formula	unit cell (measured)
(NH4)2SnCl6 (Fm-3m, K2PtCl6 type)	a = 10.04 Å
GeSe0.45Te0.55 (cubic, 892 K)	a = 5.879 Å